| compound | transition pressure [GPa], measured |
|---|---|
| HfO2 (Pbca, powder, orthorhombic I, to orthorhombic II (cotunnite type), first appearance on compression, sluggish, 298 K) | 26.5 |
| CaAl2Si2O8 (anorthite, P-1, to I-1 structure, 298 K) | 2.6 |
| SiC (F-43m, zincblende (B3, 3C), to rock-salt (B1)) | 100 |
| In2O3 (Pbcn, Rh2O3-II type, to distorted bixbyite-like Pbca (Rh2O3-III type), on decompression, 298 K) | 12.1 |
| Sr (Sr-III, to Sr-IV, 298 K) | 36 |
| Dy (hR3 (Sm type), to hP4 (La type), 298 K) | 17 |
| CrO2 (P42/mnm, rutile, to CaCl2 type) | 12.2 |
| KHSO4 (I, to IV, 491.6 K) | 0.2942 |
| ZnS (to metallic phase, resistance drop, pressure calibration point) | 15.6 |
| CsNO3 (I-II transition, 480.3 K) | 0.5884 |
| NH4HSO4 (between modifications I and II, 313 K) | 0.1196 |
| HgS (Fm-3m, NaCl, to HgS-III, distorted NaCl, possibly Cmcm) | 52 |
| NH4Cl (solid, 471 K) | 0.0196 |
| Rb (to Rb-V, 300 K) | 19.6 |
| SnO2 (ZrO2 type, to cottunite (PbCl2 type)) | 74 |
| Pr (to alpha-uranium structure, approximate) | 20 |